Reported measurements

ZnCl2 (298 K) by measurement -> density 2.9 g/cm³
K2S2O6 (hexagonal) by measurement -> density 2.278 g/cm³
PtB (hexagonal, theoretical density from lattice) by measurement -> density 17.25 g/cm³
K6Nb6Ge4O26 (P-62m, powder, hexagonal) by measurement -> density 4.19 g/cm³
CaB2O4 (Pccn, calciborite) by measurement -> density 2.88 g/cm³
HfC by measurement -> density 12.5 g/cm³
In4(P2S6)3 (low-temperature monoclinic, calculated from X-ray cell) by measurement -> density 3.26 g/cm³
Ti (1143 K) by measurement -> density 4.35 g/cm³
K(Fe0.69Al0.31)(BP2O8(OH)) (triclinic, calculated from X-ray cell, 100 K) by measurement -> density 2.984 g/cm³
Ar (Fm-3m, fcc) by measurement -> density 1.77 g/cm³
Se (hex) by measurement -> density 4.79 g/cm³
Ag3SbS3 (pyrargyrite, mineral, specific gravity) by measurement -> density 5.8 g/cm³
Al2SiO5 (andalusite, natural, 298 K) by measurement -> density 3.102 g/cm³
Rb2ZnSn3S8 (α, triclinic, calculated from X-ray cell) by measurement -> density 3.496 g/cm³
TbH2 (Fm-3m, fluorite) by measurement -> density 7.4 g/cm³
Nd6CoGe2S14 (hexagonal, calculated from X-ray cell) by measurement -> density 4.968 g/cm³